- Cs2SO4 (298 K): heat capacity (lab-measured) 135 J/(mol K)